Reported measurements

formula	defect level above the valence band (experimental) [eV]
Si (acceptor, deep, for Zn)	0.32